{"formula": "TiO1.006 (high-temperature form, defective NaCl structure, for Ti)", "source": "measured", "activation energy of diffusion [kcal/mol]": 65}
{"formula": "In (trace Tl, for Tl)", "source": "measured", "activation energy of diffusion [kcal/mol]": 15.5}
{"formula": "V (intrinsic diffusion coefficient, for Nb, 1677 to 2023 K)", "source": "measured", "activation energy of diffusion [kcal/mol]": 65.7}
{"formula": "Mg (chemical diffusion, solid solution range, for Ce, 773 to 871 K)", "source": "measured", "activation energy of diffusion [kcal/mol]": 42}
{"formula": "Fe0.51Ni0.49 (for Fe, 1223 to 1473 K)", "source": "measured", "activation energy of diffusion [kcal/mol]": 63}
{"formula": "Cr0.69Fe0.31 (for Cr, 1273 to 1548 K)", "source": "measured", "activation energy of diffusion [kcal/mol]": 75.5}
{"formula": "Pd (for D)", "source": "measured", "activation energy of diffusion [kcal/mol]": 4.9}
{"formula": "Ge (for Sb)", "source": "measured", "activation energy of diffusion [kcal/mol]": 57}
{"formula": "Pd (chemical diffusion, for H, 473 to 973 K)", "source": "measured", "activation energy of diffusion [kcal/mol]": 5.62}
{"formula": "Ag (polycrystal, for Au, 929 to 1178 K)", "source": "measured", "activation energy of diffusion [kcal/mol]": 46.4}
{"formula": "Cd (for Cd)", "source": "measured", "activation energy of diffusion [kcal/mol]": 19.1}
{"formula": "Ca2SiO4 (α, for Ca)", "source": "measured", "activation energy of diffusion [kcal/mol]": 55}